Laboratory data

formula, source, linear thermal expansion coefficient [10⁻⁶/K]
"GaN (Si-doped, along [10-10], 298 to 573 K)", experimental, 5.1
GaP (300 K), experimental, 4.89
"Mg2Al4Si5O18 (along c, 298 to 1073 K)", experimental, -1.1
ZrB2 (300 to 1300 K), experimental, 5.9
"Al2SiO5 (sillimanite, along b, 298 to 1173 K)", experimental, 7.6
"Ti (beta, 1173 to 1373 K)", experimental, 10.8
"(La0.8Sr0.2)0.95Ni0.2Fe0.8O3 (ceramic, perovskite, oxygen-deficient (3-delta), 298 to 1073 K)", experimental, 10.47
"PbTe (Fm-3m, NaCl type, 300 K)", experimental, 19.8
"Si3N4 (P63/m, β, bulk)", experimental, 2.5
"TiN (cubic, 298 to 1273 K)", experimental, 9.4
"Tm (approximate, in the basal plane, 293 K)", experimental, 9
"HgCl (along c, 100 K)", experimental, 1.6
LaCr0.6Co0.4O3 (ceramic), experimental, 18.7
"ZrSiO4 (zircon, 298 to 1273 K)", experimental, 4.62
BeO (500 K), experimental, 6
"BeO (ceramic, substrate, 298 to 573 K)", experimental, 7.8